Experimental results

- RbMnCl3 (congruent): melting point (measured) 552 °C
- SiI4: melting point (measured) 120 °C
- V7Al45 (incongruent): melting point (measured) 688 °C
- Fe3Ga4 (monoclinic, incongruent (peritectic)): melting point (measured) 915 °C
- AuSb2: melting point (measured) 460 °C
- TiPd (Pm-3m, β, CsCl type, congruent): melting point (measured) 1400 °C
- Te (silver-white): melting point (measured) 450 °C
- KHf2F9: melting point (measured) 628 °C
- ScC: melting point (measured) 1900 °C
- SnSe (Pnma): melting point (measured) 861 °C
- ZnLa2Te4 (incongruent): melting point (measured) 1260 °C
- NH4H2PO4 (tetragonal): melting point (measured) 190 °C